Researchers measured TiTe3O8 (for Te, 80 K) and found that its quadrupole splitting is 7 mm/s.

When AuCN (liquid helium temperature, for Au) is measured, the quadrupole splitting is 8 mm/s.

Researchers measured Mg0.914Fe0.076Al1.999O4 (Fd-3m, spinel, tetrahedral Fe2+, minor doublet; natural, unannealed, for Fe, 295 K) and found that its quadrupole splitting is 1.6 mm/s.

When Mg0.44Fe0.20Ca0.36SiO3 (augite, Fe2+ at M2 site, natural sample, for Fe, 77 K) is measured, the quadrupole splitting is 2.1 mm/s.

Researchers measured FeTiO3 (ilmenite, ilmenite phase in lunar basalt, unheated, for Fe, 84 K) and found that its quadrupole splitting is 1.1 mm/s.

Researchers measured Fe12Sb12O32S2 (versiliaite, Fe3+, for Fe, 298 K) and found that its quadrupole splitting is 0.51 mm/s.

When Sn (polycrystal, β, for Sn, 77 K) is measured, the quadrupole splitting is 0.5 mm/s.

Researchers measured BaFe10Mn2O19 (powder, hexaferrite, 4f1 site, magnetic sextet, for Fe, 300 K) and found that its quadrupole splitting is 0.14 mm/s.

When La2Fe14B (16k2 site, for Fe, 298 K) is measured, the quadrupole splitting is 0.09 mm/s.

Researchers measured FeSi2 (amorphous, for Fe, 300 K) and found that its quadrupole splitting is 0.56 mm/s.

Researchers measured Fe1.33Nb2.67Se10 (site B doublet, octahedral chain, for Fe, 190 K) and found that its quadrupole splitting is 0.25 mm/s.

Researchers measured Fe0.875S (monoclinic pyrrhotite, magnetically split, 304 kG site, 27% of Fe, for Fe, 298 K) and found that its quadrupole splitting is 0.02 mm/s.